Measurements on NaNO3 (nitratite, printed as specific gravity) yield a density of 2.29 g/cm³.
By experiment, one obtains for Ta2O5 (β) a density of 8.18 g/cm³.
By experiment, one obtains for SiC (P63mc, ceramic, 6H, hot-pressed, purity above 99%) a density of 3.21 g/cm³.
Measurements on Al6Si2O13 (mullite) yield a density of 3.1 g/cm³.
Measurements on Cu5FeS4 (bornite, natural mineral, given as specific gravity) yield a density of 5.07 g/cm³.
Measurements on TeO2 (tetragonal 422) yield a density of 6 g/cm³.
Measurements on V (Im-3m, bcc, 293 K) yield a density of 6.12 g/cm³.
By experiment, one obtains for ZrN a density of 7.29 g/cm³.
By experiment, one obtains for NH4H2AsO4 (tetragonal, 298 K) a density of 2.311 g/cm³.
By experiment, one obtains for Lu2O3 (ceramic, 5% Eu-doped) a density of 9.4 g/cm³.
By experiment, one obtains for Eu3O4Br (orthorhombic) a density of 6.8 g/cm³.
Measurements on Bi0.85Tm0.15FeO3 (ceramic, X-ray density, nominal composition, minor impurity phases present) yield a density of 8.25 g/cm³.
By experiment, one obtains for CeIn3S6 (Pbam, orthorhombic, directly measured density) a density of 4.38 g/cm³.
By experiment, one obtains for ZrO2 (P21/c, powder, baddeleyite, pigment, given as specific gravity) a density of 5.69 g/cm³.
Measurements on Mg2Al2SiO5(OH)4 (amesite, specific gravity) yield a density of 2.8 g/cm³.
By experiment, one obtains for Se (monoclinic) a density of 4.4 g/cm³.